Reported measurements

Measurements on H2O (ice, 255 to 272 K) yield a linear thermal expansion coefficient of 50.9 10⁻⁶/K.
Measurements on Al2O3 (R-3c, ceramic, corundum, sintered, 273.15 to 873.15 K) yield a linear thermal expansion coefficient of 7.42 10⁻⁶/K.